Reported measurements

Experiment gives CaO (Fm-3m, rock salt, adiabatic, from single-crystal elastic constants, 273 K) a bulk modulus of 109 GPa.
Experiment gives CaF2 a bulk modulus of 83 GPa.
Experiment gives ZnSe a bulk modulus of 62 GPa.
Experiments find that Al2O3 (R-3c, α-Al2O3, adiabatic, Hill average of single-crystal constants, 300 K) has a bulk modulus of 252 GPa.